Experimental results

By experiment, one obtains for K (bcc, 273 to 323 K) a linear thermal expansion coefficient of 84 10⁻⁶/K.
By experiment, one obtains for SnO2 (tetragonal) a linear thermal expansion coefficient of 4.32 10⁻⁶/K.
Measurements on Ni (fcc) yield a linear thermal expansion coefficient of 12.5 10⁻⁶/K.
Measurements on Co (298 K) yield a linear thermal expansion coefficient of 13 10⁻⁶/K.
By experiment, one obtains for U (α, along a, 293 to 923 K) a linear thermal expansion coefficient of 36.7 10⁻⁶/K.
Measurements on BeAl2O4 (chrysoberyl, alexandrite host, along a) yield a linear thermal expansion coefficient of 5.9 10⁻⁶/K.
By experiment, one obtains for Cu2O (cuprite, 298 K) a linear thermal expansion coefficient of 0.23 10⁻⁶/K.
By experiment, one obtains for Re (hcp, along c) a linear thermal expansion coefficient of 4.96 10⁻⁶/K.
Measurements on Cd (P63/mmc, close-packed hexagonal, 298 K) yield a linear thermal expansion coefficient of 29.8 10⁻⁶/K.
Measurements on AuCN (along the M-CN chains, along chain direction, 90 to 490 K) yield a linear thermal expansion coefficient of -9.3 10⁻⁶/K.
By experiment, one obtains for Pt (273 to 373 K) a linear thermal expansion coefficient of 8.86 10⁻⁶/K.
By experiment, one obtains for BaB6 (298 to 773 K) a linear thermal expansion coefficient of 5.89 10⁻⁶/K.
Measurements on CsI (Pm-3m, CsCl type, Tl-doped) yield a linear thermal expansion coefficient of 54 10⁻⁶/K.
By experiment, one obtains for Ta (100 K) a linear thermal expansion coefficient of 5.2 10⁻⁶/K.
Measurements on V3Si (1093 to 1343 K) yield a linear thermal expansion coefficient of 14.1 10⁻⁶/K.
By experiment, one obtains for (Mo0.76Nb0.24)5Si3 (I4/mcm, powder, W5Si3 type, along a, 293 to 773 K) a linear thermal expansion coefficient of 6.5 10⁻⁶/K.
By experiment, one obtains for NaCl (Fm-3m, NaCl structure, 300 K) a linear thermal expansion coefficient of 38.9 10⁻⁶/K.
By experiment, one obtains for CdS (P63mc, wurtzite, in the basal plane, 298 K) a linear thermal expansion coefficient of 5 10⁻⁶/K.
By experiment, one obtains for Cr2(MoO4)3 (orthorhombic Sc2(WO4)3 type, along b, 723 to 1073 K) a linear thermal expansion coefficient of 6.293 10⁻⁶/K.
Measurements on KGd(WO4)2 (Yb-doped, along optical indicatrix axis, along Np) yield a linear thermal expansion coefficient of 2.4 10⁻⁶/K.
Measurements on UO2 (on heating, 673 to 1073 K) yield a linear thermal expansion coefficient of 11.1 10⁻⁶/K.
Measurements on Fe (polycrystal, α, mean of electrolytic and carbonyl iron samples, 273 to 573 K) yield a linear thermal expansion coefficient of 13.1 10⁻⁶/K.
By experiment, one obtains for WC a linear thermal expansion coefficient of 3.9 10⁻⁶/K.
By experiment, one obtains for Zr0.97Y0.06O2.03 (ceramic, 3YSZ) a linear thermal expansion coefficient of 10.5 10⁻⁶/K.
By experiment, one obtains for Cu (commercial purity, oxygen-bearing, 293 to 473 K) a linear thermal expansion coefficient of 17.28 10⁻⁶/K.
Measurements on Al2O3 (ceramic, 99.5% Al2O3 ceramic, 295 to 472 K) yield a linear thermal expansion coefficient of 6.84 10⁻⁶/K.
By experiment, one obtains for MgAl2O4 (spinel, 298 to 1173 K) a linear thermal expansion coefficient of 6.7 10⁻⁶/K.
By experiment, one obtains for Ga (mean linear, 273 to 373 K) a linear thermal expansion coefficient of 18.3 10⁻⁶/K.
By experiment, one obtains for Cr2Mo3O12 (P21/c, monoclinic, average linear, 298 to 723 K) a linear thermal expansion coefficient of 9.8 10⁻⁶/K.
By experiment, one obtains for CaMg(CO3)2 (dolomite, along c, 298 K) a linear thermal expansion coefficient of 19.86 10⁻⁶/K.
By experiment, one obtains for U (along a, 600 K) a linear thermal expansion coefficient of 35.1 10⁻⁶/K.
By experiment, one obtains for PbTe (Fm-3m, rock-salt, 300 K) a linear thermal expansion coefficient of 20 10⁻⁶/K.